Measurements on FeAl2 yield a microindentation hardness of 1030 kgf/mm².
Measurements on ZrGe2 (orthorhombic) yield a microindentation hardness of 680 kgf/mm².
By experiment, one obtains for Ga2Se3 a microindentation hardness of 316 kgf/mm².
Measurements on Cu31Sn8 (δ) yield a microindentation hardness of 537 kgf/mm².
Measurements on Si3N4 (ceramic, hot pressed, about 99% dense) yield a microindentation hardness of 1421 kgf/mm².
By experiment, one obtains for Ta3B4 a microindentation hardness of 3350 kgf/mm².
By experiment, one obtains for Cr7C3 (50-100 g load) a microindentation hardness of 1600 kgf/mm².
By experiment, one obtains for Bi2Te6Ge3 a microindentation hardness of 119 kgf/mm².
Measurements on Al2O3 (ceramic, corundum, 50 gf load, sintered, density 3.8-3.9 g/cm3) yield a microindentation hardness of 2800 kgf/mm².
By experiment, one obtains for Mo5SiB2 (T-2, Cr5B3 type, 50 g load) a microindentation hardness of 1670 kgf/mm².
By experiment, one obtains for TaS2 (α) a microindentation hardness of 35 kgf/mm².
Measurements on CuInTe2 (I-42d, polycrystal, chalcopyrite) yield a microindentation hardness of 210 kgf/mm².